Cu2ZnSnS4 (2p1/2, for S) | measured | core-level binding energy 162.7 eV
MgHPO4 (O 1s, for O) | measured | core-level binding energy 531.8 eV